As measured, ZnSe (approximate value) is found to have an ionisation energy of 6.7 eV. FeSi2 (Cmce, film, β, n-type epitaxial film) was studied experimentally, and its ionisation energy equals 4.71 eV. As measured, SiO2 is found to have an ionisation energy of 9.4 eV. As measured, ZnO (valence band maximum relative to vacuum) is found to have an ionisation energy of 7.47 eV. As measured, CuO is found to have an ionisation energy of 5.3 eV. As measured, CdTe (film, sintered nanocrystal film, surface in air) is found to have an ionisation energy of 5.23 eV. Cu3BiS3 was studied experimentally, and its ionisation energy equals 4.98 eV. Nb2O5 was studied experimentally, and its ionisation energy equals 7.79 eV. As measured, GaP ((100) face, cleaned and annealed surface) is found to have an ionisation energy of 5.65 eV. Cs3Sb (sum of gap and electron affinity) was studied experimentally, and its ionisation energy equals 2 eV. As measured, MoTe2 ((0001) face) is found to have an ionisation energy of 4.9 eV.